Experiment gives TiO2 (isothermal, Birch-Murnaghan fit with K' = 10.6) a bulk modulus of 188 GPa.
Experiment gives MgAl2O4 (Fd-3m, spinel, 298 K) a bulk modulus of 192 GPa.
Experiments find that Al2O3 (corundum, adiabatic, Voigt-Reuss-Hill average, 298 K) has a bulk modulus of 253.5 GPa.
Experiment gives Mg0.73Fe0.26O (Fm-3m, halite) a bulk modulus of 158.4 GPa.
Experiments find that RbCl (isothermal, 298 K) has a bulk modulus of 15.58 GPa.
Experiments find that Fe0.94O (Fm-3m, halite) has a bulk modulus of 153 GPa.
Experiment gives ZrO2 (ceramic) a bulk modulus of 140 GPa.
Experiment gives CaSe (Fm-3m, rock-salt) a bulk modulus of 49 GPa.
Experiment gives MnF2 (P42/mnm, rutile, adiabatic, Hill average from single-crystal elastic constants, 298 K) a bulk modulus of 89.81 GPa.
Experiment gives La (adiabatic, 293 K) a bulk modulus of 28 GPa.
Experiments find that Fe (α, adiabatic, from single-crystal constants, 298 K) has a bulk modulus of 166.7 GPa.
Experiments find that TiO2 (P42/mnm, rutile, adiabatic) has a bulk modulus of 217.1 GPa.
Experiments find that MgSiO3 (orthorhombic perovskite, adiabatic, 298 K) has a bulk modulus of 246 GPa.
Experiment gives CaCO3 (Pnma, powder, aragonite, K0' = 4) a bulk modulus of 64.8 GPa.
Experiment gives LiCl a bulk modulus of 31.9 GPa.
Experiments find that Al (polycrystal) has a bulk modulus of 74.81 GPa.
Experiments find that Pb (fcc) has a bulk modulus of 46 GPa.
Experiment gives La1.7Ba0.3CuO4 (powder) a bulk modulus of 179 GPa.
Experiments find that Cs has a bulk modulus of 2.1 GPa.
Experiments find that LiF (Fm-3m, rock salt, adiabatic, Hill average from single-crystal constants, 295 K) has a bulk modulus of 69.58 GPa.
Experiments find that LiI (Fm-3m, rocksalt, 293 K) has a bulk modulus of 17.1 GPa.
Experiments find that ZrN (Fm-3m, cubic rocksalt) has a bulk modulus of 249 GPa.
Experiment gives Ti2InC (MAX 211) a bulk modulus of 148 GPa.
Experiment gives Pd80Si20 (amorphous, 293 K) a bulk modulus of 182 GPa.